Reported measurements

Q: What magnetic order has been measured for GdAu2 (monolayer)?
A: ferromagnetic.

Q: What magnetic order has been measured for Ba3NbFe3Si2O14 (P321, langasite)?
A: antiferromagnetic.

Task: give the experimental result for FePd3 (Pm-3m, Cu3Au type, ordered state).
Answer: magnetic order ferromagnetic

Task: give the experimental result for Ni2MnGa (martensite, 180 K).
Answer: magnetic order ferromagnetic